Measured properties

formula	static permittivity (experimental)
S (along a)	3.59
HfO2 (film, grown by MOD, 298 K)	21